Experiment gives Ni (self-diffusion in pure Ni, for Ni) an activation energy of diffusion of 2.8916 eV.